Measured properties

According to lab measurements, CoAl2O4 (Fd-3m, spinel) has a melting point of 1960 °C.
In the laboratory, H2S2 shows a melting point of -90 °C.
In the laboratory, CsFeCl4 shows a melting point of 382 °C.
According to lab measurements, GeAs2 (orthorhombic) has a melting point of 732 °C.
In the laboratory, PbS (galena) shows a melting point of 1112 °C.
According to lab measurements, NaOH has a melting point of 318.4 °C.
In the laboratory, La2C3 (incongruent (peritectic decomposition)) shows a melting point of 1415 °C.
In the laboratory, Cr23C6 (complex cubic) shows a melting point of 1550 °C.
According to lab measurements, UMn2 (fcc) has a melting point of 1120 °C.
In the laboratory, YGe2 shows a melting point of 1525 °C.
According to lab measurements, Ga2Mg (incongruent) has a melting point of 285 °C.
According to lab measurements, Na2GeO3 has a melting point of 1078 °C.
According to lab measurements, TlMg2Cl5 has a melting point of 499 °C.
According to lab measurements, SbI3 (R-3, trigonal (red), AsI3 type) has a melting point of 170 °C.
In the laboratory, Ca (β, bcc) shows a melting point of 842 °C.
In the laboratory, K3DyI6 shows a melting point of 582 °C.
According to lab measurements, SiH3Br has a melting point of -94 °C.
In the laboratory, NF3 (solid) shows a melting point of -206.8 °C.
In the laboratory, Mn23C6 (Fm-3m, Cr23C6 type) shows a melting point of 1010 °C.
In the laboratory, ZrC0.96 shows a melting point of 3420 °C.
According to lab measurements, Cs2CaBr4 (incongruent) has a melting point of 597 °C.
According to lab measurements, CuCl2 has a melting point of 633 °C.
According to lab measurements, TmBr3 has a melting point of 945 °C.
In the laboratory, LiGaO2 (orthorhombic, congruent, approximate) shows a melting point of 1600 °C.